{"formula": "Mo (film, initial heat, dissociative chemisorption, per mole H2, for H2)", "source": "lab-measured", "heat of adsorption [kcal/mol]": 40}
{"formula": "Re (film, for O2, 298 K)", "source": "lab-measured", "heat of adsorption [kcal/mol]": 175}
{"formula": "Ni (powder, initial heat, for H2)", "source": "lab-measured", "heat of adsorption [kcal/mol]": 24}
{"formula": "W ((100) face, M-H bond energy, relative to free H atoms, derived from H2 desorption energy, for H)", "source": "lab-measured", "heat of adsorption [kcal/mol]": 68}
{"formula": "Ni ((111) face, initial, low coverage, for H2)", "source": "lab-measured", "heat of adsorption [kcal/mol]": 23}
{"formula": "Ni ((100) face, low coverage, per adsorbed atom, for O)", "source": "lab-measured", "heat of adsorption [kcal/mol]": 130}
{"formula": "MnSO4 (coverage 0.004 umol/m2, thin layer on silica gel, for SO2, 423 K)", "source": "lab-measured", "heat of adsorption [kcal/mol]": 28}
{"formula": "Pd (for H2)", "source": "lab-measured", "heat of adsorption [kcal/mol]": 26}
{"formula": "CoCl2 (zero surface coverage, for toluene, 323 to 353 K)", "source": "lab-measured", "heat of adsorption [kcal/mol]": 12}
{"formula": "Ti (film, initial value, falls with coverage, for H2, 273 K)", "source": "lab-measured", "heat of adsorption [kcal/mol]": 39}
{"formula": "C (graphite, isosteric, zero-coverage limit, for C6H6)", "source": "lab-measured", "heat of adsorption [kcal/mol]": 9.2}
{"formula": "MnSO4 (approximate, coverage 0.004 umol/m2, thin layer on silica gel, for SO2, 373 K)", "source": "lab-measured", "heat of adsorption [kcal/mol]": 19}
{"formula": "Cu2O (outgassed surface, for O2)", "source": "lab-measured", "heat of adsorption [kcal/mol]": 55}
{"formula": "Pt (film, chemisorption, low coverage, for H2, 298 K)", "source": "lab-measured", "heat of adsorption [kcal/mol]": 30}
{"formula": "Ni (film, initial value, for CO, 298 K)", "source": "lab-measured", "heat of adsorption [kcal/mol]": 35}
{"formula": "EuCl3 (physical adsorption, Langmuir, moderate coverage, for H2, 293 to 513 K)", "source": "lab-measured", "heat of adsorption [kcal/mol]": 4.1}
{"formula": "ZnO (initial heat, slow chemisorption, for O2)", "source": "lab-measured", "heat of adsorption [kcal/mol]": 110}
{"formula": "Ag (film, for CO, 194.5 to 209.5 K)", "source": "lab-measured", "heat of adsorption [kcal/mol]": 8.7}
{"formula": "C (powder, uncoated graphitized carbon, low coverage, for isopropylbenzene, 373 to 423 K)", "source": "lab-measured", "heat of adsorption [kcal/mol]": 13}
{"formula": "Ta (physical adsorption, for Xe)", "source": "lab-measured", "heat of adsorption [kcal/mol]": 5.3}
{"formula": "C (powder, graphite, graphitized carbon black, zero coverage, for n-C6H14)", "source": "lab-measured", "heat of adsorption [kcal/mol]": 11}
{"formula": "Pd ((111) face, initial, extrapolated to zero coverage, for CO)", "source": "lab-measured", "heat of adsorption [kcal/mol]": 34}
{"formula": "Pd ((111) face, fcc, initial heat, low coverage, for CO)", "source": "lab-measured", "heat of adsorption [kcal/mol]": 34}
{"formula": "W (polycrystal, desorption activation energy per O atom, for O)", "source": "lab-measured", "heat of adsorption [kcal/mol]": 147}
{"formula": "Pd ((111) face, low coverage, molecular adsorption, for CO)", "source": "lab-measured", "heat of adsorption [kcal/mol]": 34}
{"formula": "Pd ((111) face, fcc, for H)", "source": "lab-measured", "heat of adsorption [kcal/mol]": 62}
{"formula": "Nb (film, initial heat, low coverage, evaporated film, for CO2)", "source": "lab-measured", "heat of adsorption [kcal/mol]": 152}
{"formula": "Cu (film, derived from pressure dependence of para-hydrogen conversion rate, standard state half coverage, for H2, 381 to 421 K)", "source": "lab-measured", "heat of adsorption [kcal/mol]": 8}
{"formula": "W (physisorption, approximate, for Kr)", "source": "lab-measured", "heat of adsorption [kcal/mol]": 4.5}
{"formula": "Nb ((100) face, M-H bond energy, relative to free H atoms, derived from H2 desorption energy, for H)", "source": "lab-measured", "heat of adsorption [kcal/mol]": 65}
{"formula": "Ni (gas phase, for C2H4)", "source": "lab-measured", "heat of adsorption [kcal/mol]": 58}
{"formula": "Fe (film, for H2, 90 K)", "source": "lab-measured", "heat of adsorption [kcal/mol]": 32}